Values from experiment

YBa2Cu3O7 (ceramic, orthorhombic, sinter-forged, textured, 98% dense, polarised in ab plane, 8.5 MHz, along c) by measurement -> transverse speed of sound 2.7 km/s
SiO2 (amorphous, fused quartz) by measurement -> transverse speed of sound 3.8 km/s
Sn (approximate) by measurement -> transverse speed of sound 1.7 km/s
ZnO (P63mc, wurtzite, Hill average from single-crystal constants, 293 K) by measurement -> transverse speed of sound 2.8 km/s